Experiment gives Li2Na4Fe2Si12O30 (at 589 nm, emeleusite, greatest principal value) a refractive index of 1.597.
Experiment gives Cu3(CO3)2(OH)2 (at 589 nm, azurite, single listed value) a refractive index of 1.758.
Experiments find that CaMoO4 (at 589 nm, powellite, single listed index) has a refractive index of 1.97.
Experiment gives Y3Al5O12 (at 500 nm, garnet) a refractive index of 1.845.
Experiment gives Mg2PO4F (at 589 nm, wagnerite, greatest principal value, 298 K) a refractive index of 1.582.
Experiment gives HIO3 (at 650 nm, α, axes in IRE convention, b = 7.7333 A, along b, 298 K) a refractive index of 1.9571.
Experiments find that TiO2 (P42/mnm, at 589.3 nm, rutile, 293 K) has a refractive index of 2.76.
Experiment gives BaB2O4 (at 404.66 nm, along c) a refractive index of 1.568.
Experiment gives SiC (at 589 nm, least principal value) a refractive index of 2.65.
Experiment gives Se (at 589 nm, hexagonal, in the basal plane) a refractive index of 3.
Experiments find that Al2O3 (at 265 nm, sapphire) has a refractive index of 1.834.
Experiments find that K2S2O6 (at 3390 nm, along c, 298 K) has a refractive index of 1.485.